Experimental results

When Mn2(AsO4)(OH) (at 589 nm, sarkinite, middle principal value) is measured, the refractive index is 1.8. Researchers measured Fe3(PO4)2(H2O)8 (at 589 nm, greatest principal value) and found that its refractive index is 1.6. When NiAs (P63/mmc, at 589 nm, niccolite, in the basal plane) is measured, the refractive index is 2.1. Researchers measured LiNH4SO4 (at 589 nm, only one index listed) and found that its refractive index is 1.4. When CdHg(SCN)4 (at 435.8 nm, in the basal plane, 293 K) is measured, the refractive index is 2.1. Researchers measured Mg1.575Fe5.425Si8O22(OH)2 (at 589 nm, cummingtonite, monoclinic, least principal value) and found that its refractive index is 1.7. Researchers measured CaSnSi3O9(H2O)2 (Pnna, at 589 nm, stokesite, middle principal value) and found that its refractive index is 1.6. When SiO2 (at 589 nm, α-quartz, along c, 298 K) is measured, the refractive index is 1.6.